Li₂CdSiS₄ is a wide-gap material with a forbidden gap of 3.76 eV.

Al₄SiO₈ is an insulator with a forbidden gap of 7.7 eV.